Researchers measured GeCl4 (solidification temperature) and found that its melting point is -49.5 °C.
When NiBi (incongruent, peritectic formation temperature) is measured, the melting point is 638 °C.
When NaPb18BiTe20 (cubic) is measured, the melting point is 925 °C.
When Ba is measured, the melting point is 718 °C.
Researchers measured CeBr3 (hexagonal) and found that its melting point is 732 °C.
Researchers measured KGa2Cl7 (incongruent) and found that its melting point is 106 °C.
When MoC is measured, the melting point is 2695 °C.
When TaC0.99 is measured, the melting point is 3983 °C.
Researchers measured SO3 (α, melts with depolymerisation) and found that its melting point is 62.2 °C.
Researchers measured Al2O3 (R-3c, sapphire) and found that its melting point is 2049 °C.
When CaTiSiO5 (sphene, congruent, synthetic) is measured, the melting point is 1382 °C.
Researchers measured B4C and found that its melting point is 2445 °C.
Researchers measured Re (hcp) and found that its melting point is 3170 °C.
When GaPO4 (trigonal) is measured, the melting point is 1670 °C.
Researchers measured Pb13O6Cl7Br7 (Fmm2, endothermic peak, compound decomposes) and found that its melting point is 504 °C.
When GaCl3 is measured, the melting point is 77 °C.
When S (orthorhombic, natural mineral) is measured, the melting point is 108 °C.
When CaCl2(H2O)6 is measured, the melting point is 29.48 °C.
Researchers measured ThO2 (Fm-3m, fluorite, approximate) and found that its melting point is 3390 °C.
When Ga (A11) is measured, the melting point is 29.78 °C.
Researchers measured VOCl3 and found that its melting point is -77 °C.
Researchers measured PbS (maximum melting point, slightly Pb-rich (49.969 at.% S)) and found that its melting point is 1127 °C.
When TiN (cubic) is measured, the melting point is 2945 °C.
Researchers measured BaAl2F8 and found that its melting point is 855 °C.
When KNO3 is measured, the melting point is 333 °C.
When Si4H10 is measured, the melting point is -89.9 °C.
When Na5Lu9F32 (congruent) is measured, the melting point is 930 °C.
Researchers measured CaHBr (P4/nmm, PbFCl type) and found that its melting point is 690 °C.
Researchers measured Ca3MgSi2O8 (merwinite) and found that its melting point is 1570 °C.
When HgGa2Se4 (incongruent) is measured, the melting point is 877 °C.
Researchers measured Ge and found that its melting point is 930 °C.
Researchers measured Ag8GeTe6 (incongruent) and found that its melting point is 645 °C.